## NH4HgCl3 (E2_5 type)
Measured results
unit cell: a = 4.2 Å, c = 7.96 Å

## Zn3(VO4)2(H2O)3 (P-6)
Measured results
unit cell: a = 6.079 Å, c = 7.183 Å

## CeGa2 (P6/mmm, C32)
Measured results
unit cell: a = 4.31 Å, c = 4.31 Å

## La3Ga5SiO14 (P321, Ca3Ga2Ge4O14 type)
Measured results
unit cell: a = 8.167 Å, c = 5.096 Å

## Ta4AlC3 (P63/mmc, powder, 413 MAX)
Measured results
unit cell: c = 24.08 Å

## VSe2 (P-3m1, CdI2 type)
Measured results
unit cell: a = 3.353 Å, c = 6.101 Å

## BaO (Fm-3m, NaCl type)
Measured results
unit cell: a = 5.54 Å

## TlFeF4 (orthorhombic, 298 K)
Measured results
unit cell: a = 5.364 Å, b = 5.308 Å, c = 12.88 Å

## Hf2Si (I4/mcm, Al2Cu type)
Measured results
unit cell: a = 6.553 Å, c = 5.186 Å

## TaN (hexagonal)
Measured results
unit cell: a = 5.191 Å, c = 2.906 Å

## MnO(OH) (manganite)
Measured results
unit cell: a = 8.88 Å, b = 5.25 Å, c = 5.71 Å

## Ti0.875Hf0.125H2 (δ (fcc), hydrogen-saturated, H/M = 2.0)
Measured results
unit cell: a = 4.488 Å

## Cu1.12Ag0.81Pb0.27Bi5.35S9 (makovickyite)
Measured results
unit cell: a = 13.239 Å, b = 4.055 Å, c = 14.667 Å

## K2Ca4Al2Be4Si24O60(H2O) (milarite)
Measured results
unit cell: a = 10.45 Å, c = 13.88 Å

## Rb2ThO3 (rhombohedral)
Measured results
unit cell: a = 3.75 Å, c = 19.7 Å

## AuCd (β' (B19), stable below about 60 °C)
Measured results
unit cell: a = 4.764 Å, b = 3.154 Å, c = 4.864 Å

## La0.5Ho1.5PbSi2S8 (trigonal)
Measured results
unit cell: a = 8.886 Å, c = 26.178 Å

## Tl2O3 (Ia-3, avicennite)
Measured results
unit cell: a = 10.543 Å

## MnAl3 (orthorhombic)
Measured results
unit cell: a = 14.79 Å

## Ca3(PO4)2 (R-3m, polycrystal, γ (tuite), natural mineral from meteorite)
Measured results
unit cell: a = 5.258 Å, c = 18.727 Å

## CdGeF6(H2O)6 (R-3m)
Measured results
unit cell: a = 9.61 Å, c = 10.25 Å

## Rb1.06Cr2F6 (orthorhombic pyrochlore)
Measured results
unit cell: a = 7.042 Å, c = 10.182 Å

## TlFe3(OH)6(SO4)2 (R-3m, dorallcharite)
Measured results
unit cell: a = 7.33 Å, c = 17.663 Å

## Cu2NiGeS4 (orthorhombic)
Measured results
unit cell: b = 5.27 Å